Experimental results

RbF (Fm-3m, rocksalt, low-temperature limit) was studied experimentally, and its bulk modulus equals 30.1 GPa.
W (from single-crystal elastic constants, 2073 K) was studied experimentally, and its bulk modulus equals 280.2 GPa.